- Mo (polycrystal, 293 K): Poisson's ratio (measured) 0.29
- Cd (polycrystal, 298 K): Poisson's ratio (measured) 0.31
- Ni (hard temper): Poisson's ratio (measured) 0.306
- NaF (Fm-3m, rock salt, from stiffness constants, along [100]): Poisson's ratio (measured) 0.21
- SiC (ceramic, α, solid-state sintered, no glassy grain boundary phase): Poisson's ratio (measured) 0.17
- CaMgSi2O6 (C2/c, polycrystal, diopside, quasi-isotropic average): Poisson's ratio (measured) 0.26
- Si3N4 (P63/m, β): Poisson's ratio (measured) 0.25
- NaAlSi3O8 (P-1, polycrystal, albite, quasi-isotropic average): Poisson's ratio (measured) 0.28
- ZnSe (sphalerite, CVD material): Poisson's ratio (measured) 0.28
- SiO2 (quartz, isotropic polycrystalline average): Poisson's ratio (measured) 0.06
- SiO2 (P6422, β-quartz, isotropic aggregate average from single-crystal elastic constants, 873 K): Poisson's ratio (measured) 0.205
- W (treated as isotropic solid): Poisson's ratio (measured) 0.278